{"formula": "InSb (F-43m, zincblende, approximate, 300 K)", "source": "experimental", "unit cell": "a = 6.5 Å"}
{"formula": "NaAlSi2O6 (polycrystal, jadeite, recovered from high pressure, in multiphase aggregate)", "source": "experimental", "unit cell": "a = 9.433 Å"}
{"formula": "Li7UO6 (hexagonal axes)", "source": "experimental", "unit cell": "a = 5.52 Å, c = 15.8 Å"}
{"formula": "Ba2Cu(PO3)6", "source": "experimental", "unit cell": "a = 21.382 Å, b = 7.286 Å, c = 9.52 Å"}
{"formula": "LaMnO3 (R-3c, rhombohedral perovskite)", "source": "experimental", "unit cell": "a = 5.531 Å, c = 13.488 Å"}
{"formula": "Zn4(BO2)6S (sodalite, cubic)", "source": "experimental", "unit cell": "a = 7.635 Å"}
{"formula": "ZrS2 (octahedral coordination)", "source": "experimental", "unit cell": "a = 3.662 Å, c = 5.813 Å"}
{"formula": "BaTm0.5Nb0.5O3 ((NH4)3FeF6 type)", "source": "experimental", "unit cell": "a = 8.408 Å"}
{"formula": "SmH3 (fcc, high-pressure phase, extrapolated to ambient pressure)", "source": "experimental", "unit cell": "a = 5.37 Å"}
{"formula": "TaC (Fm-3m, powder, NaCl type, 300 K)", "source": "experimental", "unit cell": "a = 4.454 Å"}
{"formula": "FeCo (Im-3m, A2 (bcc), 298 K)", "source": "experimental", "unit cell": "a = 2.855 Å"}
{"formula": "LiMnO2 (orthorhombic)", "source": "experimental", "unit cell": "a = 2.806 Å, b = 5.756 Å, c = 4.572 Å"}
{"formula": "CaTiO3 (perovskite, cubic perovskite cell)", "source": "experimental", "unit cell": "a = 3.81 Å"}
{"formula": "Ni2(OH)3NO3 (II)", "source": "experimental", "unit cell": "a = 6.2 Å, c = 13.82 Å"}
{"formula": "InI (TlI type, Amma setting)", "source": "experimental", "unit cell": "a = 4.91 Å, b = 4.75 Å, c = 12.76 Å"}
{"formula": "Cd0.37Mn0.63S (Fm-3m, NaCl type, phase-boundary composition at 1390 C)", "source": "experimental", "unit cell": "a = 5.307 Å"}
{"formula": "Eu2Si2O7 (powder, type B (triclinic))", "source": "experimental", "unit cell": "a = 6.716 Å, b = 6.762 Å, c = 12.321 Å"}
{"formula": "GaSe", "source": "experimental", "unit cell": "a = 3.749 Å, c = 15.907 Å"}
{"formula": "BaBe2Si2O7 (barylite, Pna2_1 setting)", "source": "experimental", "unit cell": "a = 9.79 Å, b = 4.63 Å, c = 11.65 Å"}
{"formula": "Ba(OH)Cl (PbCl2 type (C23))", "source": "experimental", "unit cell": "a = 7.39 Å, b = 4.437 Å, c = 9.149 Å"}
{"formula": "LiNi0.5Co0.2Mn0.3O2 (powder, layered, hexagonal, 4.2% Ni in Li layer)", "source": "experimental", "unit cell": "a = 2.871 Å, c = 14.239 Å"}
{"formula": "Nd0.09Y0.91Al3(BO3)4", "source": "experimental", "unit cell": "a = 9.295 Å, c = 7.243 Å"}
{"formula": "La1.8Na0.2CuO4 (I4/mmm)", "source": "experimental", "unit cell": "a = 3.78 Å, c = 13.187 Å"}
{"formula": "Nb3Rh0.95Co0.05 (Pm-3n, Cr3Si type)", "source": "experimental", "unit cell": "a = 5.135 Å"}
{"formula": "Al6Si2O13 (mullite)", "source": "experimental", "unit cell": "a = 7.549 Å, b = 7.681 Å, c = 2.884 Å"}
{"formula": "Mg2SiO4 (Fd-3m, γ (spinel), 300 K)", "source": "experimental", "unit cell": "a = 8.076 Å"}
{"formula": "YbF3 (orthorhombic)", "source": "experimental", "unit cell": "a = 6.216 Å, b = 6.786 Å, c = 4.434 Å"}
{"formula": "W2C", "source": "experimental", "unit cell": "a = 2.99 Å, c = 4.71 Å"}
{"formula": "WCl6 (R-3, α)", "source": "experimental", "unit cell": "a = 6.09 Å, c = 16.68 Å"}
{"formula": "Zn (P63/mmc, hcp)", "source": "experimental", "unit cell": "a = 2.664 Å, c = 4.944 Å"}
{"formula": "CoAsS (P213, cobaltite)", "source": "experimental", "unit cell": "a = 5.57 Å"}
{"formula": "Na2Ge2Se5 (orthorhombic, second modification)", "source": "experimental", "unit cell": "a = 13.507 Å, b = 13.363 Å, c = 11.034 Å"}